{"formula": "Pr (heat of sublimation at 298 K, 298 K)", "source": "experimental", "cohesive energy [kJ/mol]": 355.6}
{"formula": "Zn (heat of atomisation)", "source": "experimental", "cohesive energy [kJ/mol]": 126}
{"formula": "Bi (standard enthalpy of atomisation, 298 K)", "source": "experimental", "cohesive energy [kJ/mol]": 207}
{"formula": "In (standard enthalpy of atomization at 298 K, 298 K)", "source": "experimental", "cohesive energy [kJ/mol]": 244}
{"formula": "In (standard enthalpy of atomization)", "source": "experimental", "cohesive energy [kJ/mol]": 243}
{"formula": "Ac (atomisation enthalpy at 298.15 K, 298 K)", "source": "experimental", "cohesive energy [kJ/mol]": 406}
{"formula": "SO3 (298 K)", "source": "experimental", "cohesive energy [kJ/mol]": 1480.8}
{"formula": "Po (sublimation enthalpy to atoms)", "source": "experimental", "cohesive energy [kJ/mol]": 147}